Values from experiment

| compound | unit cell, experimental |
|---|---|
| Al1.3Ge0.7W (P6222, powder, CrSi2 type) | a = 4.82 Å, c = 6.711 Å |
| Pu (α, 294 K) | a = 6.184 Å, b = 4.824 Å, c = 10.973 Å |
| Nd2Co2Ga (Mo2NiB2 type) | a = 5.484 Å, b = 8.586 Å, c = 4.159 Å |
| ThGeO4 (I41/amd, powder, zircon, 300 K) | a = 7.24 Å, c = 6.543 Å |
| Co3C (D0_11) | a = 5.07 Å, b = 6.7 Å, c = 4.53 Å |
| Pb5(GeO4)(VO4)2 (P63/m, powder, apatite type) | a = 10.099 Å, c = 7.4 Å |
| V3O5 (monoclinic, high-temperature, above the 430 K transition) | a = 9.85 Å, b = 5.042 Å, c = 7.022 Å |
| (Ca0.04Na0.54K0.01)(Mg3.01Fe2.35Fe0.14Al1.37Mn0.03Ti0.02Li0.02Cr0.02)(Si5.95Al2.05)O22(OH)2 (gedrite) | a = 18.601 Å, b = 17.839 Å, c = 5.284 Å |
| HgBa2CaCu2O6 (tetragonal, unspecified oxygen excess) | c = 12.652 Å |
| NiTeSe (kitkaite, hexagonal) | a = 3.72 Å, c = 5.13 Å |
| YNi (orthorhombic) | a = 4.1 Å, b = 5.51 Å, c = 7.12 Å |
| MgRb2(PO3)4 (P21/a setting) | a = 12.258 Å, b = 12.831 Å, c = 7.789 Å |
| CaAl2Fe10O19 (triclinic) | a = 9.02 Å, b = 9.97 Å, c = 10.81 Å |
| Mo15Se19 (P63/m, α) | a = 9.47 Å, c = 19.63 Å |
| Te (trigonal) | a = 4.46 Å |
| ZrS (cF8) | a = 5.25 Å |
| P3N3Br6 (cyclic trimer) | a = 14.43 Å, b = 13.36 Å, c = 6.63 Å |
| Sr10(P0.90Mn0.10O4)6F2 (P63/m, apatite) | a = 9.736 Å, c = 7.301 Å |
| Zr (P63/mmc, hcp) | a = 3.229 Å, c = 5.141 Å |
| Mg3N2 (Ia-3, anti-bixbyite) | a = 9.953 Å |
| LuCl3 (AlCl3 type, 298 K) | a = 6.72 Å, b = 11.6 Å, c = 6.39 Å |
| TiN0.26H0.15 (P-3m1, ordered hexagonal) | a = 2.978 Å, c = 4.795 Å |
| Mg2Si (Fm-3m, anti-fluorite) | a = 6.391 Å |
| YbIr3B2 (ErIr3B2 type) | a = 5.401 Å, b = 9.353 Å, c = 3.099 Å |
| ZnIn2Te4 (β, chalcopyrite type) | a = 6.11 Å, c = 12.22 Å |
| UAgCu4 (F-43m, AuBe5 type) | a = 7.115 Å |
| Fe2O3 (R-3c, powder, α (hematite)) | a = 5.038 Å, c = 13.78 Å |
| YRh4B4 (I4/mmm, body-centred tetragonal, high-pressure synthesised) | a = 7.434 Å, c = 14.934 Å |
| CO (cubic, molecular centres on fcc lattice, below 62 K) | a = 5.63 Å |
| Mo2Re3 (σ) | a = 9.54 Å, c = 4.95 Å |
| Ni0.430Ti0.312Fe2.258O4 (Fd-3m, polycrystal, spinel, 298 K) | a = 8.402 Å |
| (NH4)2CrO4 | c = 7.63 Å |